[lab-measured] Te2F8O2: melting point = 28 °C
[lab-measured] VI2: melting point = 800 °C
[lab-measured] La2S3 (I-43d, γ, Th3P4-defect structure): melting point = 2080 °C
[lab-measured] SmBa2Cu3O7 (incongruent (peritectic)): melting point = 1054 °C
[lab-measured] MgO: melting point = 2730 °C
[lab-measured] Li3Zr4F19 (incongruent): melting point = 520 °C
[lab-measured] K2TeBr6 (congruent): melting point = 636 °C
[lab-measured] ThN: melting point = 2820 °C
[lab-measured] Cr (cubic): melting point = 1890 °C
[lab-measured] MgGa2O4 (Fd-3m, spinel): melting point = 1930 °C
[lab-measured] GeSe (orthorhombic): melting point = 667 °C
[lab-measured] Ca4Ti3O10 (incongruent): melting point = 1755 °C
[lab-measured] SrCl2 (Fm-3m, fluorite): melting point = 870 °C
[lab-measured] MoC (cubic): melting point = 2577 °C
[lab-measured] MnCl2(H2O)4 (incongruent, melts in its own crystal water): melting point = 58 °C
[lab-measured] Au (Fm-3m, fcc): melting point = 1063 °C